Measured properties

By experiment, one obtains for Y2Fe14B (4e site, for Fe, 298 K) a quadrupole splitting of 0.24 mm/s. Measurements on Fe2O3 (amorphous, film, ultra-thin film on graphite; same at 79 K, for Fe, 298 K) yield a quadrupole splitting of 0.95 mm/s. By experiment, one obtains for Fe9(PO4)O8 (Fe(3) octahedral Fe(II), fit models I and II, for Fe, 292 K) a quadrupole splitting of 0.83 mm/s. By experiment, one obtains for FeSiO3 (Pbca, orthoferrosilite, Fe2+ at M2 site, for Fe, 77 K) a quadrupole splitting of 2.021 mm/s. Measurements on Cu2GeTe3 (for Te) yield a quadrupole splitting of 5.75 mm/s. Measurements on YSr2Cu2.6Fe0.4O7 (doublet I, square-planar Cu(1) site; oxygen content nominal, for Fe, 298 K) yield a quadrupole splitting of 1.68 mm/s. Measurements on Ca2Al2.2Fe0.8Si3O12(OH) (epidote, octahedral Fe3+, area fraction 0.92, for Fe, 298 K) yield a quadrupole splitting of 2.06 mm/s. Measurements on (Mg0.84Fe0.16)2SiO4 (β, wadsleyite, octahedral Fe2+, 77% of area; quenched from 15.5 GPa, for Fe, 298 K) yield a quadrupole splitting of 2.29 mm/s. Measurements on Fe0.887Al0.113OOH (Pnma, powder, goethite, maximum-probability value of distribution, paramagnetic state; sample has ca. 2% hematite, for Fe, 400 K) yield a quadrupole splitting of 0.458 mm/s. By experiment, one obtains for BaFeSi4O10 (gillespite, for Fe) a quadrupole splitting of 0.51 mm/s. By experiment, one obtains for MnGeO3 (R-3, ilmenite, Fe2+ dopant in host, for Fe, 4.2 K) a quadrupole splitting of 2.04 mm/s. By experiment, one obtains for FeNb0.4W0.6O4 (Fe3+ doublet, for Fe, 300 K) a quadrupole splitting of 0.4 mm/s. Measurements on MnFe4(PO4)3(OH)5 (frondelite, Fe3+, M1 site, 61% area, natural mineral, for Fe, 298 K) yield a quadrupole splitting of 0.76 mm/s. Measurements on DyCo2.5Fe1.5B (6i site, for Fe, 85 K) yield a quadrupole splitting of 1.03 mm/s. By experiment, one obtains for SnF2 (α, Sn(II) doublet, for Sn, 298 K) a quadrupole splitting of 1.532 mm/s. Measurements on Fe3(PO4)2(OH)2 (barbosalite, Fe3+ site, 56% area, natural sample 2, for Fe, 298 K) yield a quadrupole splitting of 0.38 mm/s.